Band-gap energy
- PbBi4Te7: 0.2 eV
- PbBi2Te4: 0.2 eV